Reported measurements

Q: What defect level above the valence band has been measured for Si (0/+ transition, emission activation energy, for interstitial copper-substitutional boron pair)?
A: 0.22 eV.